Laboratory data

composition & method & melting point [K] \\
\hline
Li3AlF6 (epsilon) & experiment & 1057 \\
MnCl2 (hexagonal) & experiment & 923 \\
U0.8Pu0.2N (Fm-3m, rock-salt) & experiment & 3053 \\
Nb2Be19 (hexagonal, melting or decomposition, not distinguished) & experiment & 1978 \\
InP (F-43m, zincblende) & experiment & 1333 \\
V3B4 & experiment & 2913 \\
Ni (Fm-3m, fcc) & experiment & 1725 \\
Ho2O3 & experiment & 2636 \\
NH3 (cubic) & experiment & 195.4 \\
CsBeCl3 (incongruent) & experiment & 575 \\
CdIn2Te4 (defect chalcopyrite) & experiment & 1060 \\
TiN (Fm-3m, NaCl structure) & experiment & 3220 \\
Zn(BrO3)2(H2O)6 & experiment & 373.15 \\
MgO & experiment & 3073 \\
Zn (polycrystal, commercial, 0.08% Pb, hot-rolled) & experiment & 692 \\
PbCl2 & experiment & 771 \\
HI (tetragonal) & experiment & 222.3 \\
V (bcc, recommended value) & experiment & 2202 \\
MgO & experiment & 3043 \\
Co & experiment & 1755 \\
Rh (Fm-3m, fcc) & experiment & 2230 \\
Ta4ZrC5 & experiment & 4205 \\
Mg2P2O7 & experiment & 1655 \\
Au (Fm-3m, fcc) & experiment & 1337.6 \\
W2C (pseudohexagonal (orthorhombic)) & experiment & 3003 \\
PdTe & experiment & 993 \\
In2O3 (Sc2O3 type) & experiment & 2183 \\
LiBr & experiment & 822 \\
TlBr & experiment & 733.15 \\
GdCl3 & experiment & 882.15 \\
In & experiment & 429.6 \\
Ni3Sn & experiment & 1447 \\